- Rh3Ge4 (I-42d, tetragonal): density (experimental) 8.5 g/cm³